{"formula": "HoFeO3 (orthoferrite, weak net moment)", "source": "experimental", "saturation magnetisation [T]": 0.0091}
{"formula": "CuFe2O4 (film, spinel, as-sputtered in 100% Ar, 12 mTorr, at 10 kOe, along in film plane, 80 K)", "source": "experimental", "saturation magnetisation [T]": 0.377}
{"formula": "Eu1.5Gd1.5Al0.5Fe4.5O12 (Ia-3d, garnet)", "source": "experimental", "saturation magnetisation [T]": 0.0219}
{"formula": "(MnO)13(MgO)44(Fe2O3)43 (nominal oxide composition, 300 K)", "source": "experimental", "saturation magnetisation [T]": 0.103}
{"formula": "CrO2", "source": "experimental", "saturation magnetisation [T]": 0.643}
{"formula": "MnFe2O4 (0 K)", "source": "experimental", "saturation magnetisation [T]": 0.628}
{"formula": "GdFe5 (P6/mmm, CaCu5 type, 0 K)", "source": "experimental", "saturation magnetisation [T]": 0.691}
{"formula": "Dy (P63/mmc, hcp, 0 K)", "source": "experimental", "saturation magnetisation [T]": 3.67}